{"formula": "CoFe2O4 (Fd-3m, inverse spinel, reciprocal of measured compressibility, 298 K)", "source": "measured", "bulk modulus [GPa]": 179.4}
{"formula": "C (Fd-3m, diamond, isotopically pure 12C (13C fraction 0.0))", "source": "measured", "bulk modulus [GPa]": 443.2}
{"formula": "Al (298 K)", "source": "measured", "bulk modulus [GPa]": 75.86}
{"formula": "NaBr (from single-crystal elastic constants, 300 K)", "source": "measured", "bulk modulus [GPa]": 19.9}
{"formula": "ZnS (F-43m, sphalerite, isothermal)", "source": "measured", "bulk modulus [GPa]": 76.5}
{"formula": "KCl (Fm-3m, NaCl type)", "source": "measured", "bulk modulus [GPa]": 18}
{"formula": "W (Im-3m, bcc, 298 K)", "source": "measured", "bulk modulus [GPa]": 310.6}
{"formula": "(Fe0.9Mg0.1)2SiO4 (Fd-3m, γ (spinel), K' fixed at 4.0, 298 K)", "source": "measured", "bulk modulus [GPa]": 196}
{"formula": "Ag (Fm-3m, fcc, adiabatic, 293 K)", "source": "measured", "bulk modulus [GPa]": 103.5}
{"formula": "Cs2S", "source": "measured", "bulk modulus [GPa]": 6.7}
{"formula": "CuLaO2 (R-3m, powder, delafossite, 3rd-order Birch-Murnaghan fit, 298 K)", "source": "measured", "bulk modulus [GPa]": 154}
{"formula": "RbBr (300 K)", "source": "measured", "bulk modulus [GPa]": 13.8}
{"formula": "NbO2 (tetragonal, isothermal, Hill average from single-crystal constants, 298 K)", "source": "measured", "bulk modulus [GPa]": 234.55}
{"formula": "ZrV2O7 (β)", "source": "measured", "bulk modulus [GPa]": 20.8}
{"formula": "VBr2", "source": "measured", "bulk modulus [GPa]": 23.9}
{"formula": "PbSe (298 K)", "source": "measured", "bulk modulus [GPa]": 54.1}